Measured properties

composition, source, volume thermal expansion coefficient [10⁻⁶/K]
Ti2O3, experimental, 17